Laboratory data

[lab-measured] U(SO4)2(H2O)4 (at 589 nm, least principal value): refractive index = 1.588
[lab-measured] B(OH)3 (at 589 nm, least principal value): refractive index = 1.34
[lab-measured] CaF2 (film, mean over transparent range 0.13-17 um): refractive index = 1.4
[lab-measured] Ge (film, average over film preparations, for 1.5-20 um range): refractive index = 4.05
[lab-measured] ZrSiO4 (I41/amd, at 589 nm, zircon, high zircon, along c): refractive index = 1.984
[lab-measured] MgSO4(H2O)1 (at 589 nm, least principal value): refractive index = 1.523
[lab-measured] NaAl3Si3O10(OH)2 (at 589 nm, paragonite, least principal value): refractive index = 1.58
[lab-measured] Pb5(VO4)3Cl (at 589 nm, vanadinite, least principal value): refractive index = 2.29
[lab-measured] Mg3Al2(SiO4)3 (Ia-3d, at 589 nm, pyrope (garnet)): refractive index = 1.705
[lab-measured] Ca5(PO4)3Cl (P63/m, at 589 nm, chlorapatite, hexagonal, in the basal plane): refractive index = 1.667
[lab-measured] MgAl2O4 (Fd-3m, at 589 nm, spinel): refractive index = 1.75
[lab-measured] ZnMn2O4 (I41/amd, at 589 nm, hetaerolite, along c): refractive index = 2.14
[lab-measured] AlPO4(H2O)2 (at 589 nm, variscite, least principal value, 298 K): refractive index = 1.56
[lab-measured] CuCl2(H2O)2 (at 589 nm, eriochalcite, middle principal value): refractive index = 1.684
[lab-measured] Na2ZrSi6O15(H2O)3 (Pmc21, at 589 nm, elpidite, middle principal value): refractive index = 1.569
[lab-measured] Al2Si2O5(OH)4 (powder, at 589 nm, kaolinite, average over orientations, natural kaolin): refractive index = 1.56